| Compound | $E_g$ (eV) |
|---|---|
| Pd₂ZrIn | 0 |
| PdPAs | 0.45 |